Laboratory data

compound & method & Young's modulus [GPa] \\
\hline
Be (wrought, annealed, 298 K) & experiment & 303 \\